Measured properties

formula	unit cell (measured)
Cu2Er2O5 (powder, orthorhombic indexing, short axis c')	c = 3.469 Å
NH4Br (Pm-3m, CsCl type (B2))	a = 4.055 Å
Ca5Si6O16(OH)2(H2O)2 (riversideite, true C-centred cell, heated natural plombierite)	a = 11.142 Å, b = 7.282 Å, c = 18.79 Å
GdNi1.1Ga2.9 (I4/mmm, BaAl4 type)	a = 4.165 Å, c = 9.94 Å
CoAl2O4 (Fd-3m, spinel, quenched from 1073 K)	a = 8.106 Å
PtSn4	c = 11.37 Å
Ba0.95Ca0.05Ti0.95Zr0.01Sn0.04O3 (orthorhombic perovskite, coexists with tetragonal phase, 298 K)	a = 4.019 Å, b = 5.649 Å, c = 5.71 Å
SiO2 (silicalite (orthorhombic))	a = 20.07 Å, b = 19.92 Å, c = 13.42 Å
Ni50Mn40Sn10 (Fm-3m, L2_1 austenite)	a = 5.965 Å
Ge3N2 (orthorhombic)	a = 3.88 Å, b = 7.1 Å, c = 5.94 Å
Ti (α)	a = 2.94 Å, c = 4.68 Å
Ca2Mg(AsO4)2(H2O)2 (talmessite)	a = 5.87 Å, b = 6.94 Å, c = 5.54 Å